Researchers measured Fe0.81Ge0.19 (ordered bcc α, heating at 10 K/min) and found that its Curie temperature is 614 °C.
When Fe66Co18B15Si1 (amorphous) is measured, the Curie temperature is 415 °C.
When MgFe2O4 (Fd-3m, ceramic, spinel, slowly cooled from 1200 C) is measured, the Curie temperature is 380 °C.
When Fe2O3 (R-3c, haematite (α), weak ferromagnetism) is measured, the Curie temperature is 675 °C.
Researchers measured Er and found that its Curie temperature is -253 °C.
Researchers measured Sm2Fe17N3 (N content 2.7 to 3.0 per formula unit) and found that its Curie temperature is 470 °C.
Researchers measured Mn0.56Sb0.44 (P63/mmc, NiAs type) and found that its Curie temperature is 90 °C.
Researchers measured Ni0.98Co0.02Fe2O4 (polycrystal) and found that its Curie temperature is 590 °C.
Researchers measured Fe (purified) and found that its Curie temperature is 770 °C.
Researchers measured Fe (alpha) and found that its Curie temperature is 770 °C.
Researchers measured Co0.937Fe0.063 and found that its Curie temperature is 1050 °C.
When Fe80B20 (amorphous) is measured, the Curie temperature is 375 °C.